Ca3SiO5 by measurement -> density 3.16 g/cm³
CaB6O9(OH)2(H2O)3 (P21/c, nobleite, measured specific gravity) by measurement -> density 2.09 g/cm³